Reported measurements

compound	bond length (experimental) [Å]
SnS (Pnma, α (orthorhombic), two bonds in the b-c plane of the layer, for Sn-S)	2.671
SmPd2Si2 (I4/mmm, ThCr2Si2 type, for Sm-Si)	3.21
Na3TaF8 (average, for Ta-F)	1.98
Bi2O4 (mean Bi-O distance, Bi5+ site, for Bi-O)	2.101
Ti (hcp, average of the two near-neighbour distances, for Ti-Ti, 298 K)	2.93
Er2RhSi3 (hP24-Er2RhSi3 type, for Rh-Si)	2.351
K2Pt(CN)4Br0.3(H2O)3 (Pt-Pt spacing along chain, for Pt-Pt, along c)	2.89
FeGe (low-temperature polymorph, closest neighbour distance, for Fe-Ge)	2.39
Cs2Pt(CN)4F0.19 (tetragonal, for Pt-Pt)	2.89
Gd2SiO5 (P21/c, RE Oxy A type, monoclinic, mean in SiO4 tetrahedron, for Si-O)	1.63
CuSO4(H2O)5 (water H2O(9), first H, for O-H)	0.97
Nd0.5Ca0.5MnO3 (charge-ordered, long bond in ab plane, for Mn-O, along [110], 10 K)	2.021